Measured properties

## Al2O3 (R-3c, corundum, for Al-O)
Experimental results
bond length: 1.9 Å

## AmS (Fm-3m, NaCl type (B1), for Am-S)
Experimental results
bond length: 2.8 Å

## YBa2Cu3O6.40 (tetragonal, Cu1-O4 (apical) bond, for Cu-O, 298 K)
Experimental results
bond length: 1.8 Å

## CdPr (Pm-3m, CsCl type, for Cd-Pr)
Experimental results
bond length: 3.3 Å

## ZnF2 (P42/mnm, rutile, two axial bonds of octahedron, for Zn-F)
Experimental results
bond length: 2 Å

## MoO3 (α, orthorhombic, second shortest of five distinct Mo-O bonds in distorted octahedron, for Mo-O)
Experimental results
bond length: 1.7 Å

## KZnF3 (perovskite, for Zn-F)
Experimental results
bond length: 2 Å

## NH4H2AsO4 (I-42d, tetragonal, for As-O)
Experimental results
bond length: 1.7 Å

## KF (cation-anion distance, half the cubic cell edge, for K-F)
Experimental results
bond length: 2.7 Å

## Al2O3 (R-3c, corundum, shorter of two octahedral distances, for Al-O)
Experimental results
bond length: 1.9 Å

## Ce (Fm-3m, cubic closest packed (A1), for Ce-Ce)
Experimental results
bond length: 3.6 Å

## K2OsBr6 (for Os-Br)
Experimental results
bond length: 2.5 Å